Values from experiment

Measurements on FeSi (cubic) yield a unit cell of a = 4.49 Å.

By experiment, one obtains for H (P63/mmc, hcp) a unit cell of a = 3.78 Å.

Measurements on K2Hg(CN)4 (R-3c, powder, low-temperature rhombohedral, 5.9 K) yield a unit cell of a = 8.879 Å, c = 44.591 Å.

By experiment, one obtains for Co0.66Ni0.33O (powder, solid solution, slightly cation-deficient) a unit cell of a = 4.23 Å.

Measurements on USnNi4 (F-43m, MgCu4Sn type) yield a unit cell of a = 6.984 Å.

Measurements on Ti3Mg2O8 (ordered spinel) yield a unit cell of a = 8.39 Å.

Measurements on CaSO4(H2O)2 (gypsum, monoclinic) yield a unit cell of a = 5.68 Å, b = 15.18 Å, c = 6.29 Å.

By experiment, one obtains for PrMn2O5 a unit cell of a = 7.558 Å, b = 8.648 Å, c = 5.712 Å.

By experiment, one obtains for SiC (P3m1, 10H) a unit cell of a = 3.08 Å, c = 25.18 Å.

By experiment, one obtains for Na1.3K1.2Ca1.55Al6.2Si29.8O72(H2O)23 (clinoptilolite (heulandite type), natural sample) a unit cell of a = 17.633 Å, b = 17.941 Å, c = 7.4 Å.

Measurements on Ag2MnSnS4 (monoclinic) yield a unit cell of b = 6.991 Å.

By experiment, one obtains for CaAl4O7 (monoclinic) a unit cell of a = 12.89 Å, b = 8.88 Å, c = 5.45 Å.

Measurements on Ca6GaN5 yield a unit cell of a = 6.28 Å, c = 12.2 Å.

Measurements on La0.7Sr0.3MnO3 (bulk, pseudocubic cell) yield a unit cell of a = 3.875 Å.

Measurements on Ba8Ag4.9Si41.1 (Pm-3n, type-I clathrate, 298 K) yield a unit cell of a = 10.446 Å.

By experiment, one obtains for Cu8SiS6 (orthorhombic) a unit cell of b = 6.901 Å.

Measurements on Au65Sn20Ce15 (Im-3, 1/1 approximant, Tsai-type) yield a unit cell of a = 15.19 Å.

Measurements on Li (Im-3m, bcc, average of several determinations, 90 K) yield a unit cell of a = 3.483 Å.

By experiment, one obtains for Nb3Bi (Pm-3n, Cr3Si type, synthesised at high pressure and temperature) a unit cell of a = 5.32 Å.

By experiment, one obtains for SiC (P63mc, 2H, 300 K) a unit cell of c = 5.048 Å.

By experiment, one obtains for CrO2 (P42/mnm, δ, rutile) a unit cell of a = 4.41 Å, c = 2.91 Å.

By experiment, one obtains for Ti4P3 (cubic) a unit cell of a = 7.43 Å.

By experiment, one obtains for Nb0.8W0.2 a unit cell of a = 3.26 Å.

Measurements on LaScS3 (YScS3 type, Pna21) yield a unit cell of a = 7.18 Å, b = 6.53 Å, c = 9.6 Å.

Measurements on ErMnO3 (hexagonal) yield a unit cell of a = 6.112 Å, c = 11.4 Å.

Measurements on Al0.33Ga0.67N (film, tensile strained epilayer, 18% relaxed, Si-doped, MOCVD) yield a unit cell of a = 3.197 Å, c = 5.111 Å.

Measurements on LiNbO3 (congruent composition, about 48.5 mol% Li2O) yield a unit cell of a = 5.151 Å, c = 13.864 Å.

Measurements on TiB2 (P6/mmm, AlB2 type) yield a unit cell of a = 3.028 Å, c = 3.228 Å.

By experiment, one obtains for SiP2O7 (AIII, monoclinic) a unit cell of a = 4.73 Å, b = 6.33 Å, c = 14.71 Å.

By experiment, one obtains for GdRhPb (P-62m, powder, ZrNiAl type) a unit cell of a = 7.697 Å, c = 3.826 Å.

By experiment, one obtains for Mg3Si4O10(OH)2 (talc) a unit cell of a = 5.291 Å.

By experiment, one obtains for Cu7.52GeSe5.52I0.48 (cubic) a unit cell of a = 10.38 Å.